Laboratory data

As measured, Co0.683Fe0.311Mn0.005 (polycrystal, well-annealed, provisional evaluated values, 293 K) is found to have a linear thermal expansion coefficient of 10.7 10⁻⁶/K.

As measured, Th (393 K) is found to have a linear thermal expansion coefficient of 11.2 10⁻⁶/K.

Al2O3 (ceramic, 99.5% pure, 298 K) was studied experimentally, and its linear thermal expansion coefficient equals 6.3 10⁻⁶/K.

As measured, Ti (approximate value, near room temperature) is found to have a linear thermal expansion coefficient of 9.36 10⁻⁶/K.